Experiments find that Si (for Sb-vacancy pair) has a defect level below the conduction band of 0.44 eV.

Experiments find that KBr (donor, thermal dissociation energy W from exp(-W/2kT), additively coloured crystal, for F centre) has a defect level below the conduction band of 1.7 eV.

Experiments find that Si (acceptor, for vacancy-oxygen complex (A-center)) has a defect level below the conduction band of 0.17 eV.

Experiment gives Si (acceptor, for vacancy-oxygen pair (A-center)) a defect level below the conduction band of 0.17 eV.

Experiment gives Si (double donor, neutral charge state, isolated substitutional, for Te) a defect level below the conduction band of 0.2 eV.

Experiments find that Si (donor, neutral pair (0/+), for sulfur pair) has a defect level below the conduction band of 0.18 eV.

Experiments find that Si (-/0 transition, 3 MeV proton irradiated, 500 K anneal, for divacancy) has a defect level below the conduction band of 0.401 eV.

Experiments find that Si (electron trap, n-type, metastable, after annealing, for Ru-vacancy complex) has a defect level below the conduction band of 0.58 eV.

Experiments find that Si (double donor, ++/+, for selenium pair Se2) has a defect level below the conduction band of 0.3892 eV.

Experiment gives Si (donor, pair axis <111>, for Mn-Ga pair) a defect level below the conduction band of 0.42 eV.

Experiments find that BN (h-BN, donor, O on N site, for O) has a defect level below the conduction band of 0.6 eV.

Experiments find that Si (single donor, substitutional, for P) has a defect level below the conduction band of 0.04558 eV.